Reported measurements

Measurements on LiH3(SeO3)2 (ferroelectric monoclinic, 298 K) yield a unit cell of a = 6.26 Å, b = 7.89 Å, c = 5.43 Å.

Measurements on UO3 (γ) yield a unit cell of a = 9.81 Å, b = 19.93 Å, c = 9.71 Å.

Measurements on Bi0.96Sm0.04FeO3 (R3c, ceramic, perovskite, R3c) yield a unit cell of a = 5.58 Å, c = 13.86 Å.

By experiment, one obtains for ClF3 (S II) a unit cell of a = 8.82 Å, b = 6.09 Å, c = 4.52 Å.

Measurements on Mn3TeO6 (R-3, Mg3TeO6 type) yield a unit cell of a = 8.88 Å, c = 10.68 Å.

By experiment, one obtains for InSbSe3 (α, orthorhombic) a unit cell of a = 9.43 Å.

By experiment, one obtains for Pb0.5Fe3(SO4)2(OH)6 (alunite type) a unit cell of c = 16.83 Å.

By experiment, one obtains for KVCl3 (P63/mmc, CsNiCl3 type) a unit cell of a = 6.9 Å, c = 5.98 Å.

By experiment, one obtains for Mo3P (I-42m, α-V3S type) a unit cell of a = 9.79 Å, c = 4.83 Å.

By experiment, one obtains for InSb (cubic) a unit cell of a = 6.48 Å.

By experiment, one obtains for Sm2.2S2.6As0.4 (film) a unit cell of a = 8.51 Å.

By experiment, one obtains for ReB2 (powder, hexagonal) a unit cell of a = 2.9 Å, c = 7.48 Å.

Measurements on Na6H(PO4)2F(H2O)17 (Fd-3c, natrophosphate) yield a unit cell of a = 27.79 Å.

By experiment, one obtains for ZnSiO3 (R-3, ilmenite) a unit cell of a = 4.75 Å, c = 13.76 Å.

By experiment, one obtains for NbS2 (P63/mmc, 2H) a unit cell of a = 3.31 Å, c = 11.89 Å.

By experiment, one obtains for TaH0.89 (β, orthorhombic (distorted bcc), cell angle gamma 89.2 deg) a unit cell of a = 4.72 Å, b = 4.77 Å, c = 3.42 Å.